Experimental results

Experiments find that Ti2AlN (MAX phase, residual resistivity ratio 2.8, 300 K) has a resistivity of 34.3 μΩ cm.

Experiment gives C (polycrystal, graphite, pyrolytic graphite, in the basal plane, 298 K) a resistivity of 500 μΩ cm.